According to lab measurements, (NH4)3PdSO3Cl3(H2O) (at 589 nm, in the basal plane) has a refractive index of 1.643.
In the laboratory, CaMnSi2O6 (at 589 nm, bustamite, middle principal value) shows a refractive index of 1.674.
According to lab measurements, YAlO3 (Pnma, least principal value, 300 K) has a refractive index of 1.929.
In the laboratory, KCl (at 10600 nm, 298 K) shows a refractive index of 1.5.
According to lab measurements, Mg2(UO2)(CO3)3(H2O)18 (at 589 nm, bayleyite) has a refractive index of 1.49.
In the laboratory, Tl2Ni(SeO4)2(H2O)6 (at 589 nm, least principal value) shows a refractive index of 1.6378.
According to lab measurements, KAlSi3O8 (at 589 nm, microcline, triclinic, greatest principal value) has a refractive index of 1.5263.
According to lab measurements, Au (film, at 1000 nm, evaporated mirror coating) has a refractive index of 0.179.
According to lab measurements, SrCO3 (at 589 nm, strontianite, greatest principal value) has a refractive index of 1.666.
In the laboratory, NaAlSi3O8 (at 589 nm, analbite (high-temperature albite), crystals grown at refractory/glass reaction zone, middle principal value) shows a refractive index of 1.533.
In the laboratory, S (Fddd, at 671 nm, α, middle principal value) shows a refractive index of 2.0171.
In the laboratory, FeSO4(OH)(H2O)2 (Pnma, at 589 nm, parabutlerite, greatest principal value) shows a refractive index of 1.737.
According to lab measurements, Rb4Th(NCS)8 (at 589 nm, greatest principal value) has a refractive index of 1.74.
In the laboratory, CaCuSi4O10 (at 589 nm, in the basal plane) shows a refractive index of 1.63.
In the laboratory, SiO2 (at 589 nm, quartz, in the basal plane) shows a refractive index of 1.55.
According to lab measurements, NaMg3Al6B3Si6O27(OH)4 (R3m, at 589 nm, dravite, in the basal plane) has a refractive index of 1.634.
In the laboratory, BaSiO3 (at 589 nm, middle principal value) shows a refractive index of 1.674.
In the laboratory, Ag2S2O6(H2O)2 (at 486 nm, orthorhombic, middle principal value) shows a refractive index of 1.6748.
In the laboratory, Be(OH)2 (P21, at 589 nm, clinobehoite, greatest principal value) shows a refractive index of 1.548.
According to lab measurements, K2CrO4 (Pnma, at 589 nm, H1_6, greatest principal value) has a refractive index of 1.7304.
According to lab measurements, CuCl2(H2O)2 (at 589 nm, least principal value, 298 K) has a refractive index of 1.644.
According to lab measurements, NaBSi2O6(H2O) (at 589 nm, searlesite, middle principal value) has a refractive index of 1.531.
In the laboratory, SrAl2Si2O8 (at 589 nm, least principal value) shows a refractive index of 1.574.
In the laboratory, ZrO2 (at 589 nm, baddeleyite, monoclinic, middle principal value) shows a refractive index of 2.19.